Experimental results

compound, source, refractive index
"KMgSO4Cl(H2O)3 (at 589 nm, least principal value)", experimental, 1.494
"Tl2Cu(SeO4)2(H2O)6 (at 656 nm, monoclinic, least principal value)", experimental, 1.6345
ZnS (at 894 nm), experimental, 2.302
"CaMg0.97Fe0.03(CO3)2 (R-3, at 535 nm, dolomite, in the basal plane)", experimental, 1.687